{"formula": "Ni (heat of atomization)", "source": "experimental", "cohesive energy [kJ/mol]": 423}
{"formula": "Cs (heat of atomization)", "source": "experimental", "cohesive energy [kJ/mol]": 75.7}
{"formula": "Hg (solid, extrapolated to the melting point)", "source": "experimental", "cohesive energy [kJ/mol]": 61.1}
{"formula": "Ag (standard enthalpy of atomisation at 298 K, 298 K)", "source": "experimental", "cohesive energy [kJ/mol]": 285}
{"formula": "Be (heat of sublimation)", "source": "experimental", "cohesive energy [kJ/mol]": 321}
{"formula": "As (atomisation enthalpy)", "source": "experimental", "cohesive energy [kJ/mol]": 302.5}
{"formula": "Ag (ccp, heat of atomization at 298 K, 298 K)", "source": "experimental", "cohesive energy [kJ/mol]": 286}
{"formula": "As (enthalpy of atomisation at 298 K, recommended value, 298 K)", "source": "experimental", "cohesive energy [kJ/mol]": 288.5}
{"formula": "Sn (sublimation enthalpy to monatomic gas at 298 K, 298 K)", "source": "experimental", "cohesive energy [kJ/mol]": 302.1}
{"formula": "Li (atomisation enthalpy from standard state)", "source": "experimental", "cohesive energy [kJ/mol]": 161.5}
{"formula": "Pt (standard enthalpy of atomization, 298 K)", "source": "experimental", "cohesive energy [kJ/mol]": 566}
{"formula": "Ca (atomisation enthalpy)", "source": "experimental", "cohesive energy [kJ/mol]": 178}
{"formula": "Ru (atomisation enthalpy at 298 K, 298 K)", "source": "experimental", "cohesive energy [kJ/mol]": 643}
{"formula": "Nb (bcc, heat of sublimation)", "source": "experimental", "cohesive energy [kJ/mol]": 721.3}
{"formula": "W (standard enthalpy of atomisation)", "source": "experimental", "cohesive energy [kJ/mol]": 844}
{"formula": "Co (formation enthalpy of gaseous atoms at 25 C, 298 K)", "source": "experimental", "cohesive energy [kJ/mol]": 425}
{"formula": "Y (heat of sublimation at 25 C, 298 K)", "source": "experimental", "cohesive energy [kJ/mol]": 424.7}
{"formula": "Tm (enthalpy of formation of monatomic gas)", "source": "experimental", "cohesive energy [kJ/mol]": 232}
{"formula": "B (atomization enthalpy at 0 K, 0 K)", "source": "experimental", "cohesive energy [kJ/mol]": 566}
{"formula": "Na (standard enthalpy of atomisation from the element's standard state, not 0 K energy)", "source": "experimental", "cohesive energy [kJ/mol]": 107.5}
{"formula": "Kr (solid, sublimation enthalpy)", "source": "experimental", "cohesive energy [kJ/mol]": 10.62}
{"formula": "Ca (heat of sublimation at 25 C, 298 K)", "source": "experimental", "cohesive energy [kJ/mol]": 176.2}
{"formula": "Sn (atomisation enthalpy at 298 K, from standard state, 298 K)", "source": "experimental", "cohesive energy [kJ/mol]": 301.2}
{"formula": "Nb (sublimation enthalpy at 298 K, 298 K)", "source": "experimental", "cohesive energy [kJ/mol]": 733}
{"formula": "Pd (0 K)", "source": "experimental", "cohesive energy [kJ/mol]": 377.4}
{"formula": "TiC (Fm-3m, B1)", "source": "experimental", "cohesive energy [kJ/mol]": 1370}
{"formula": "Ge (atomisation enthalpy at 298 K, 298 K)", "source": "experimental", "cohesive energy [kJ/mol]": 377}
{"formula": "C (Fd-3m, diamond, standard enthalpy of atomisation, 298 K)", "source": "experimental", "cohesive energy [kJ/mol]": 714.79}
{"formula": "Au (fcc, sublimation enthalpy)", "source": "experimental", "cohesive energy [kJ/mol]": 366}
{"formula": "Au (atomization enthalpy at 298 K, 298 K)", "source": "experimental", "cohesive energy [kJ/mol]": 366}
{"formula": "Np (enthalpy of vaporization at 298 K, 298 K)", "source": "experimental", "cohesive energy [kJ/mol]": 465}
{"formula": "Ag (standard enthalpy of atomization, 298 K)", "source": "experimental", "cohesive energy [kJ/mol]": 289}